Reported measurements

Researchers measured Mn2O3 (cubic) and found that its unit cell is a = 9.39 Å.
Researchers measured NH4Mn0.125Zn0.875F3 (NH4MnF3-NH4ZnF3 solid solution series) and found that its unit cell is a = 4.13 Å.
When Gd3Ga5O12 (Ia-3d, garnet) is measured, the unit cell is a = 12.39 Å.
Researchers measured MnFe2O4 (Fd-3m, spinel, cation distribution parameter 0.8) and found that its unit cell is a = 8.5 Å.
Researchers measured BN (P63mc, wurtzite) and found that its unit cell is a = 2.56 Å, c = 4.23 Å.
When HfC is measured, the unit cell is a = 4.63 Å.
When Ti5Sn3 (P63/mcm, D8_8, Mn5Si3 type) is measured, the unit cell is a = 8.05 Å, c = 5.45 Å.
Researchers measured Co2P (oP12) and found that its unit cell is a = 5.67 Å.